According to lab measurements, V2O4 has a standard entropy of 103.1 J/(mol K). In the laboratory, Ca10(PO4)6(OH)2 (298 K) shows a standard entropy of 780.7 J/(mol K).